Experimental results

formula & method & Knoop hardness [GPa] \\
\hline
ZrO2 (1 kg load) & experiment & 16 \\
Al2O3 (R-3c, α (corundum), approximate, varies with orientation, microstructure and purity) & experiment & 20.6 \\
SiC (ceramic, 6H + 15R, hot-pressed, 40 N load) & experiment & 18.6 \\
Al2O3 (hexagonal) & experiment & 20.4 \\
Ge & experiment & 7.8 \\
C (Fd-3m, (110) face, diamond, Australian diamond, along [1-10]) & experiment & 95.1 \\
MgF2 (298 K) & experiment & 4 \\
C (Fd-3m, (111) face, diamond, 1273 K) & experiment & 31 \\